Values from experiment

## Si (donor, interstitial-substitutional pair, activation energy, for FeAu pair)
Experimental results
defect level above the valence band: 0.43 eV

## Ge (hole trap, quenched, for substitutional Cu-interstitial Cu pair)
Experimental results
defect level above the valence band: 0.09 eV

## GaAs (second copper level, hole trap HC1, approximate, for Cu)
Experimental results
defect level above the valence band: 0.15 eV

## Si (for Pd)
Experimental results
defect level above the valence band: 0.32 eV

## Si (acceptor, for Zn, 300 K)
Experimental results
defect level above the valence band: 0.55 eV

## Si (donor, B-doped p-type, for Fe-B pair)
Experimental results
defect level above the valence band: 0.1 eV

## Si (donor, interstitial Fe-substitutional B pair, p-type Czochralski, for Fe-B pair)
Experimental results
defect level above the valence band: 0.1 eV

## Ge (acceptor, ionization energy, for Zn)
Experimental results
defect level above the valence band: 0.03 eV

## ZnGeP2 (acceptor, for Se)
Experimental results
defect level above the valence band: 0.4 eV

## GaAs (film, hole trap, LPE-grown, for As vacancy complex)
Experimental results
defect level above the valence band: 0.5 eV

## ZnSe (shallow acceptor, P-implanted, attributed to a complex center, for P)
Experimental results
defect level above the valence band: 0.07 eV

## GaAs (Cu-related acceptor, charge transition not established, for Cu)
Experimental results
defect level above the valence band: 0.156 eV